Experimental results

[lab-measured] Si (Fd-3m, diamond structure, long-wavelength limit, below the gap, 300 K): refractive index = 3.4